Measured properties

Researchers measured AgSbTe2 (LiFeO2 type) and found that its unit cell is a = 6.078 Å.

Researchers measured Li2.08Ti0.92In1.08P3O12 (orthorhombic) and found that its unit cell is a = 8.647 Å, b = 8.807 Å, c = 24.328 Å.

Researchers measured VO (Fm-3m, NaCl type, 298 K) and found that its unit cell is a = 4.073 Å.

When Sn (293 K) is measured, the unit cell is a = 5.831 Å, c = 3.182 Å.

When Mo0.3Tc0.7 (P42/mnm, sigma) is measured, the unit cell is a = 9.509 Å, c = 4.945 Å.

Researchers measured Np (Im-3m, γ, bcc, temperature approximate, 873 K) and found that its unit cell is a = 3.52 Å.

Researchers measured W20O58 (monoclinic β) and found that its unit cell is a = 12.1 Å, b = 3.78 Å, c = 23.4 Å.

When KNO2 (monoclinic) is measured, the unit cell is b = 4.99 Å, c = 7.31 Å.

When IrTi3 (Pm-3n, A15) is measured, the unit cell is a = 5.009 Å.

Researchers measured Hg2I2 (calomel type, face-centred tetragonal cell) and found that its unit cell is a = 6.95 Å, c = 11.57 Å.

Researchers measured BaCu3(OH)2(VO4)2 (vésignéite) and found that its unit cell is a = 10.27 Å, b = 5.911 Å, c = 7.711 Å.

When Na2ZrSi6O15(H2O)3 (powder, elpidite) is measured, the unit cell is a = 7.114 Å, b = 14.676 Å, c = 14.598 Å.

When CaAl2Si4O12(H2O)4 (laumontite, fully hydrated natural mineral) is measured, the unit cell is b = 13.18 Å.

Researchers measured ZrRhSi (Co2P type, 298 K) and found that its unit cell is a = 6.549 Å, b = 7.459 Å, c = 3.918 Å.

Researchers measured Ba3ZnTa2O9 (ceramic, perovskite, hexagonal cell, sintered 1350 C, 120 h) and found that its unit cell is a = 5.779 Å, c = 7.108 Å.

When ZnYb2S4 (olivine type, along a) is measured, the unit cell is a = 13.261 Å.

When Cs2Pt(CN)4(FHF)0.38 (body-centered tetragonal) is measured, the unit cell is a = 13.057 Å, c = 5.665 Å.

When Mn1.5Cr(CN)6 (powder, Prussian blue type, fcc, hydrated) is measured, the unit cell is a = 10.787 Å.

When TiSe1.0Te1.0 is measured, the unit cell is a = 3.643 Å, c = 6.291 Å.

Researchers measured Bi0.5Sb1.5Te3 (R-3m, powder, rhombohedral, ball-milled then vacuum melted) and found that its unit cell is a = 4.295 Å, c = 30.477 Å.

When Cu1.65Fe1.35O3.35F0.65 (Fd-3m, spinel) is measured, the unit cell is a = 8.412 Å.

When TbNi4B (P6/mmm, 298 K) is measured, the unit cell is c = 6.948 Å.

Researchers measured CoAs2 (arsenopyrite, 298 K) and found that its unit cell is a = 5.918 Å.

When DyTc2 (P63/mmc, MgZn2 type (C14)) is measured, the unit cell is a = 5.365 Å, c = 8.83 Å.